Values from experiment

compound, source, linear thermal expansion coefficient [10⁻⁶/K]
Al23O27N5 (Alon), lab-measured, 5.4
"InSb (F-43m, zincblende, 10 K)", lab-measured, -0.06
"RbH2AsO4 (along c, 223 to 323 K)", lab-measured, 49.5
NaBr (298 K), lab-measured, 39.7